- NaI (Fm-3m, NaCl structure, X-ray density, 298 K): density (measured) 3.655 g/cm³
- Rb2O2 (orthorhombic): density (measured) 3.65 g/cm³